Measured properties

formula & method & melting point [°C] \\
\hline
(NPCl2)4 & experiment & 123.5 \\
Fe0.947O & experiment & 1371 \\